For MgTi2O5, the bandgap is 3.6 eV.

The accepted value for the bandgap of MgBr2 is approximately 8.2 eV.